{"formula": "NH4NO3 (at 589 nm, hexagonal, stable below -18 C, along c)", "source": "experimental", "refractive index": 1.6}